Values from experiment

- SiC (P63mc, film, 4H, along c): electron mass (lab-measured) 0.29 m_e
- PbTe (band curvature mass, transverse, 298 K): electron mass (lab-measured) 0.029 m_e
- InP (density-of-states, per valley, 300 K): electron mass (lab-measured) 0.077 m_e
- CdTe (polaron mass, at resonance energy 1.28 meV): electron mass (lab-measured) 0.0963 m_e